Measured properties

formula	diffusion prefactor D0 (experimental) [cm²/s]
NaCl (high-temperature intrinsic region, for Na)	3.1